Experimental results

Task: give the experimental result for Ni (fcc).
Answer: elastic constant C12 147 GPa

Task: give the experimental result for NaCl (cubic).
Answer: elastic constant C12 12.4 GPa